Experimental results

BiB3O6 (converse effect, axis 2 along monoclinic unique axis) | experimental | piezoelectric coefficient d21 14 pC/N
Li2SO4(H2O) (left crystal, Y parallel b, Z parallel c) | experimental | piezoelectric coefficient d21 -0.18 pC/N